| compound | optical gap [eV], lab-measured |
|---|---|
| ZnO (direct transition Tauc analysis, UV-Vis Tauc plot, 298 K) | 3.1 |
| Ag2Ga2SiSe6 (100 K) | 2.1 |
| SnO2 (film, Al-doped, p-type, 298 K) | 4.1 |
| Ca5(PO4)3(OH) (powder, direct-gap extrapolation, UV-vis absorption Tauc plot) | 5.0 |
| Ga2O3 (film, approximate value) | 4.9 |
| TiO2 (I41/amd, powder, anatase, indirect, Tauc plot of Kubelka-Munk function, diffuse reflectance) | 3.2 |
| TiO2 (I41/amd, powder, anatase, heat-treated at 200 C, 16 nm crystallites, diffuse reflectance) | 3.3 |
| CuGaO2 (film, delafossite, direct allowed transition, epitaxial film) | 3.6 |
| Y2O3 (film, cubic, annealed at 600 °C, optical absorption) | 5.8 |
| Ag2In2GeS6 (200 K) | 2.0 |
| TaON (powder, from absorption band edge, UV-visible diffuse reflectance, 298 K) | 2.5 |
| YH2.9 (film, hexagonal γ-phase, optical transmission and reflection) | 2.6 |
| Fe2O3 (α, approximate) | 2.0 |
| ZnS (undoped) | 3.4 |
| TiO2 (I41/amd, film, anatase, sol-gel, calcined 450 C for 2 h, diffuse reflectance) | 3.2 |
| Al0.77Ti0.23O1.615 (amorphous, film, metal ratio given, oxygen content from full oxidation) | 3.9 |